Laboratory data

[experimental] Zn (cph): density = 7130 kg/m³
[experimental] KMg3AlSi3O10(OH)2 (phlogopite): density = 2800 kg/m³
[experimental] Ca3Si(OH)6(SO4)(CO3)(H2O)12 (P63, thaumasite): density = 1890 kg/m³
[experimental] U3Si2 (P4/mbm, β, D5a): density = 12200 kg/m³